Values from experiment

Experiment gives YB66 (cubic, theoretical (X-ray) density) a density of 2.5 g/cm³.

Experiment gives CdCl2 (trigonal) a density of 4 g/cm³.

Experiments find that Sn3(OH)2OSO4 (orthorhombic) has a density of 4.1 g/cm³.

Experiment gives Al2SiO5 (sillimanite) a density of 3.2 g/cm³.

Experiments find that Mo (wire, printed as specific gravity) has a density of 10 g/cm³.

Experiment gives ScTe (hexagonal, 298 K) a density of 5.7 g/cm³.

Experiments find that SnCl4(NOCl)2 has a density of 2.6 g/cm³.

Experiments find that CaCl2(H2O)6 (P321, antarcticite, calculated from cell) has a density of 1.7 g/cm³.

Experiment gives Ti3Al (ordered hcp) a density of 4.2 g/cm³.

Experiment gives Fe2PO5 (Pnma) a density of 4.2 g/cm³.

Experiments find that Sc (293 K) has a density of 3 g/cm³.

Experiments find that Eu (bcc) has a density of 5.2 g/cm³.

Experiments find that MgSn(OH)6 (Pn-3, schoenfliesite, X-ray density from cell) has a density of 3.5 g/cm³.

Experiment gives Cu2S (specific gravity relative to water) a density of 5.5 g/cm³.

Experiments find that Pr2SiO4Te (α, orthorhombic, calculated from X-ray cell) has a density of 6.4 g/cm³.

Experiments find that Pt0.899Ir0.101 has a density of 22 g/cm³.